[measured] Ca(Sm0.5Nb0.5)O3 (perovskite-type): density = 5.285 g/cm³
[measured] HgS (metacinnabar (β)): density = 7.73 g/cm³
[measured] BaYSi4N7 (P63mc, powder, from X-ray cell): density = 4.634 g/cm³
[measured] CaMoO4 (powellite, 298 K): density = 4.255 g/cm³
[measured] Na3AlF6 (cryolite, 298 K): density = 2.97 g/cm³
[measured] ErSnTe2 (orthorhombic): density = 7.32 g/cm³
[measured] Pu (Im-3m, ε, bcc, phase stable 480-640 C): density = 16.51 g/cm³
[measured] GaN (P63mc, wurtzite, 300 K): density = 6.095 g/cm³
[measured] Sb (metallic, trigonal): density = 6.71 g/cm³
[measured] Nd2Pb(SiS4)2 (powder, calculated from X-ray cell): density = 4.389 g/cm³
[measured] SiO2 (cristobalite, specific gravity of natural mineral): density = 2.32 g/cm³
[measured] Ca3TaAl3Si2O14 (langasite type, 298 K): density = 4.04 g/cm³
[measured] Rb2Sn2S8 (α, calculated from unit cell): density = 3.29 g/cm³
[measured] Ba(Y0.67U0.33)O3 (perovskite-type): density = 6.523 g/cm³
[measured] ZrC: density = 6.66 g/cm³
[measured] Ba2SnS4 (orthorhombic): density = 4.18 g/cm³
[measured] Ag2Ga2SiSe6 (α, tetragonal, calculated from X-ray cell): density = 5.344 g/cm³
[measured] KBrO3: density = 3.25 g/cm³
[measured] MgSe (Fm-3m, rock salt): density = 4.2 g/cm³
[measured] Te (hexagonal, specific gravity, depends on preparation method): density = 6.31 g/cm³
[measured] Mo (directly measured density, 298 K): density = 10.222 g/cm³
[measured] (UO2)2SiO4(H2O)2 (soddyite, from X-ray cell): density = 5.088 g/cm³
[measured] SnO2 (cassiterite, specific gravity): density = 6.95 g/cm³
[measured] Pr2O3 (hexagonal, printed as relative density): density = 7.07 g/cm³